Experimental results

composition, source, refractive index
"Bi2VO5.5 (film, visible range, exact wavelength not stated; sol-gel film annealed at 650 C)", lab-measured, 2.42
"CaB3O3(OH)5(H2O)4 (P21/c, at 589 nm, inyoite, middle principal value)", lab-measured, 1.505
"BaZr(SiO3)3 (at 589 nm, middle principal value)", lab-measured, 1.681
"ZnS (polycrystal, at 10600 nm, hot-pressed Irtran-2)", lab-measured, 2.19
"ThSiO4 (P21/c, at 589 nm, huttonite (monazite type), mean index, natural mineral)", lab-measured, 1.9
"CdTe (at 10000 nm, 83.9 K)", lab-measured, 2.6548
"CePO4 (at 589 nm, monazite, natural mineral, greatest principal value)", lab-measured, 1.84
"SiO2 (amorphous, at 1660 nm, 299 K)", lab-measured, 1.4431
"TiO2 (I41/amd, at 589 nm, anatase, average over directions, 298 K)", lab-measured, 2.52
"Ba4.35Na1.65Nb9.65Ti0.35O30 (in the basal plane, 298 K)", lab-measured, 2.321
(NH4)0.635K0.365Al(SO4)2(H2O)12 (at 656 nm), lab-measured, 1.4563
"BaCe(CO3)2F (at 589 nm, huanghoite, natural mineral, mixed rare earths, in the basal plane)", lab-measured, 1.766
"Mn3O4 (at 589 nm, hausmannite, least principal value)", lab-measured, 2.15
"Ca4Mn6As4O16(OH)8(H2O)18 (at 589 nm, wallkilldellite)", lab-measured, 1.728
"Li2SO4(H2O) (at 667.8 nm, least principal value, 298 K)", lab-measured, 1.4593
InSb (optical region), lab-measured, 3.96